Measured properties

When SnO2 (film, 1.2e+17 carriers per cm³, undoped, n-type, 50 nm film, Hall) is measured, the electron mobility is 9.865 cm²/(V s).
Researchers measured ZnO (film, 2.1e+20 carriers per cm³, Hf-doped, 1.7 at.%, deposited at 220 C) and found that its electron mobility is 17 cm²/(V s).
When PbSe (cubic) is measured, the electron mobility is 1400 cm²/(V s).
Researchers measured ZnO (film, 8.6e+20 carriers per cm³, Ga-doped, 3 wt% Ga2O3, arc-discharge evaporated) and found that its electron mobility is 27 cm²/(V s).
When Ge0.07GaN (P63mc, film, 1.3e+18 carriers per cm³, wurtzite, n-type, sputtered at 400 C, N-deficient, Hall) is measured, the electron mobility is 7 cm²/(V s).
Researchers measured SiC (P63mc, 6H) and found that its electron mobility is 500 cm²/(V s).
When InN (film, 1.5e+17 carriers per cm³, grown by MBE on sapphire) is measured, the electron mobility is 3280 cm²/(V s).
When ZnO (P63mc, wurtzite, high impurity density, 298 K) is measured, the electron mobility is 100 cm²/(V s).
Researchers measured SnSe (polycrystal, 1.5e+17 carriers per cm³, n-type, 2% Sb-doped, sintered nanostructured, 300 K) and found that its electron mobility is 4.02 cm²/(V s).
When GaAs (7e+15 carriers per cm³, undoped, vapor-phase epitaxy, 300 K) is measured, the electron mobility is 7200 cm²/(V s).
When AlP (F-43m, zincblende, low doping, 298 K) is measured, the electron mobility is 60 cm²/(V s).
Researchers measured Ga2S3 (P63mc, β, hexagonal) and found that its electron mobility is 28 cm²/(V s).
Researchers measured GaAs0.73P0.27 (film, epitaxial layer, Hall, 298 K) and found that its electron mobility is 4900 cm²/(V s).
Researchers measured ZnS (F-43m, zincblende) and found that its electron mobility is 230 cm²/(V s).
When CdGe0.32Sn0.68P2 (1e+17 carriers per cm³, 300 K) is measured, the electron mobility is 1500 cm²/(V s).
Researchers measured GaAs (1e+13 carriers per cm³, n-type, read from a mobility versus doping plot, 300 K) and found that its electron mobility is 8000 cm²/(V s).